formula, source, thermal conductivity [W/(m K)]
"MgO (ceramic, bulk density 3.21 g/cm3, not fully dense, 366 K)", measured, 31.8
Pt (273 K), measured, 69.7
"Ba8Ga16Ge30 (type I clathrate, 900 K)", measured, 1.25
"Ge0.86Mn0.1Sb0.04Te (lattice part, nominal composition, 298 K)", measured, 0.91
"CoSb3 (Im-3, polycrystal, skutterudite, hot-pressed, >95% dense, 298 K)", measured, 11.5
"CaF2 (crystal 2, 651 K)", measured, 3
"MoS2 (film, vertically oriented few-layer)", measured, 100
Pd, measured, 71.13
"Bi2Te3 (total, p-type)", measured, 1.98
Al2O3 (conventional abrasive), measured, 33.5
"ThO2 (ceramic, 0% porosity, 873 K)", measured, 4.18
Al2O3 (298 K), measured, 38
"Bi2Te3 (total, electrical conductivity 1e5 S/m, 300 K)", measured, 2.5
NbC, measured, 15
Sn (300 K), measured, 65.5
"Al (polycrystal, annealed, 99.99% purity, 293 K)", measured, 243
"BeO (ceramic, 99.0% BeO, 1.0% MgO, density 2.94 g/cm3, 298 K)", measured, 183.5
"Bi1.99Cu0.01Te2.7Se0.3 (polycrystal, n-type, spark plasma sintered, 318 K)", measured, 0.88
"Bi2Te3 (n-type, 348 K)", measured, 0.872
"Al2SiO5 (sillimanite, natural, 298 K)", measured, 9.08
"MgO (highest-purity specimen, 100 K)", measured, 260
Ta (373 K), measured, 57.72
MgO (298 K), measured, 48.4
NaCl, measured, 6.28
"C (graphite, pyrolytic graphite, along c, 2000 K)", measured, 0.81
"CaCO3 (calcite, along c, 473 K)", measured, 2.55
"Fe (0.1% impurities, 873 K)", measured, 38.1
"Ag (Fm-3m, fcc, 273 to 373 K)", measured, 419
"MgO (Fm-3m, ceramic, periclase, 95-96% dense)", measured, 28
"SiO2 (amorphous, 273 K)", measured, 1.21
NaNO3, measured, 0.57
V (473 K), measured, 33